RbClO3 (298 K) | measured | formation enthalpy -96.3 kcal/mol
FeBr3 (298 K) | measured | formation enthalpy -63.9 kcal/mol
Ba(ClO4)2 | measured | formation enthalpy -201.4 kcal/mol
SnS (Pnma, herzenbergite) | measured | formation enthalpy -24 kcal/mol
Li2Si2O5 (298 K) | measured | formation enthalpy -602.5 kcal/mol
Na2S2O3(H2O)5 (I, 298 K) | measured | formation enthalpy -621.89 kcal/mol
WO2 | measured | formation enthalpy -137 kcal/mol
ThMg2 (298 K) | measured | formation enthalpy -7.5 kcal/mol
FeWO4 (298 K) | measured | formation enthalpy -276 kcal/mol
TaC (298 K) | measured | formation enthalpy -34.6 kcal/mol
Cu3P | measured | formation enthalpy -32 kcal/mol
K2PtCl6 | measured | formation enthalpy -299.6 kcal/mol
LiI (Fm-3m, NaCl structure, 298 K) | measured | formation enthalpy -64.8 kcal/mol
BaO2(H2O) (298 K) | measured | formation enthalpy -223.5 kcal/mol
Mg3Sb2 (298 K) | measured | formation enthalpy -71.7 kcal/mol
MgWO4 (298 K) | measured | formation enthalpy -345.2 kcal/mol
Na2S2O3 | measured | formation enthalpy -256.3 kcal/mol
PbCl2 | measured | formation enthalpy -82.77 kcal/mol
Al2Si2O5(OH)4 (halloysite, 298 K) | measured | formation enthalpy -960.2 kcal/mol
La2Se3 (298 K) | measured | formation enthalpy -223 kcal/mol
Pb4SiO6 (298 K) | measured | formation enthalpy -417.68 kcal/mol
Na2S(H2O)9 | measured | formation enthalpy -737.4 kcal/mol
P4O10 (amorphous, relative to white phosphorus) | measured | formation enthalpy -727 kcal/mol
PrH2 (298 K) | measured | formation enthalpy -47.4 kcal/mol